Measured properties

Experiments find that Nd2Pb3Sn3S12 (orthorhombic, calculated from lattice parameters) has a density of 5.952 g/cm³.

Experiments find that BiF3 (P-43m, α (gananite), from X-ray cell) has a density of 8.928 g/cm³.

Experiments find that Li5TiN3 (cubic) has a density of 2.3 g/cm³.

Experiments find that KBr (initial density of shock-compression sample) has a density of 2.75 g/cm³.